Another example is BaCuTeF, with a bandgap of 2.3 eV. Lithium fluoride possesses a bandgap of about 13.7 eV.